## Ni (for W, 1346 to 1668 K)
Measured results
activation energy of diffusion: 308 kJ/mol

## Au (dilute, for Fe)
Measured results
activation energy of diffusion: 173 kJ/mol

## Ti (β, solid solution range, for N)
Measured results
activation energy of diffusion: 142 kJ/mol

## Fe40Ni40B20 (amorphous, cathodic charging at 100 A/m2, for H)
Measured results
activation energy of diffusion: 43 kJ/mol

## Ni (fcc, for Ni)
Measured results
activation energy of diffusion: 285 kJ/mol

## FePt (P4/mmm, L1_0, for Fe, in the basal plane, 773 to 873 K)
Measured results
activation energy of diffusion: 160 kJ/mol

## Mo0.4Nb0.6 (chemical interdiffusion, for Mo, 1673 to 2648 K)
Measured results
activation energy of diffusion: 413 kJ/mol

## Cu2O (for Zn, 873 to 1173 K)
Measured results
activation energy of diffusion: 38 kJ/mol

## Fe3Al (A2/B2, approximate composition, for Zn)
Measured results
activation energy of diffusion: 221 kJ/mol

## Rb (for Rb, 280 to 312 K)
Measured results
activation energy of diffusion: 39 kJ/mol

## Sn (β, for Sn, 433 to 499 K)
Measured results
activation energy of diffusion: 105 kJ/mol

## Fe (δ (bcc), for Fe, 1701 to 1765 K)
Measured results
activation energy of diffusion: 241 kJ/mol